Values from experiment

Task: give the experimental result for GaAs (direct gap, average value).
Answer: pressure slope of the gap 112 meV/GPa

Q: What pressure slope of the gap has been measured for RbI (Fm-3m, NaCl structure, from exciton energy shift)?
A: 197 meV/GPa.